CeTi2O6
Band gap: 2.7 eV

CePt5
Band gap: 0 eV

CePtSi3
Band gap: 0 eV

CePt4Ge12
Band gap: 0 eV